Reported measurements

- Fe (unpurified iron, saturation flux density): saturation magnetisation (measured) 2.1 T
- CuFe2O4 (spinel, 0 K): saturation magnetisation (measured) 0.2 T
- Y1.95Sm0.10Ca0.95Fe4.05Ge0.95O12 (Ia-3d, film, garnet, nominal composition, LPE film): saturation magnetisation (measured) 0.018 T
- Fe76.1Ga11.5Al12.4 (slow cooled from 1000 C): saturation magnetisation (measured) 1.2 T
- Fe0.512Ni0.488: saturation magnetisation (measured) 1.6 T
- Li0.5Fe2.5O4 (spinel, approximate, without zinc substitution): saturation magnetisation (measured) 0.36 T
- Co86P14 (amorphous, multilayered electrodeposit, average composition): saturation magnetisation (measured) 0.86 T
- Ni0.812Cu0.188 (298 K): saturation magnetisation (measured) 0.34 T
- Eu1.0Lu2.0Ga0.6Fe4.4O12 (film, garnet): saturation magnetisation (measured) 0.075 T
- Sm0.85Tm2.15Fe5O12 (Ia-3d, film, garnet, epitaxial film, 1.35 um thick): saturation magnetisation (measured) 0.14 T
- Co (maximum (low-temperature limit) value): saturation magnetisation (measured) 1.8 T
- CrBr3 (extrapolated to 0 K, 0 K): saturation magnetisation (measured) 0.35 T
- Mg0.95Mn0.19Ni0.3Ti0.3Fe1.26O4 (ceramic, 298 K): saturation magnetisation (measured) 0.11 T
- Fe81B13Si4C2 (amorphous): saturation magnetisation (measured) 1.6 T
- Fe0.596Ge0.404 (amorphous, film, extrapolated to 0 K, 0 K): saturation magnetisation (measured) 0.93 T
- NiFe2O4 (Fd-3m, spinel): saturation magnetisation (measured) 0.37 T
- Y2Fe14B (tetragonal R2Fe14B, 293 K): saturation magnetisation (measured) 1.4 T
- Ni (298 K): saturation magnetisation (measured) 0.6 T
- BaFe12O19 (M-type, 293 K): saturation magnetisation (measured) 0.48 T
- Ba4(Zn1.6Co0.4)Fe36O60 (U-type hexaferrite): saturation magnetisation (measured) 0.34 T
- Fe (commercial purity, 99.95% Fe): saturation magnetisation (measured) 2.1 T
- LaCo5 (P6/mmm, CaCu5 type): saturation magnetisation (measured) 0.9 T
- (Ni0.8Fe0.2)0.975Dy0.025 (film, 30 nm sputtered film on glass, Ta cap): saturation magnetisation (measured) 0.86 T
- Fe0.522Ni0.478: saturation magnetisation (measured) 1.6 T